Values from experiment

formula	density (measured) [g/cm³]
Mn3(OH)2(B(OH)4)(PO4) (Pnma, seamanite, calculated from unit cell)	3.132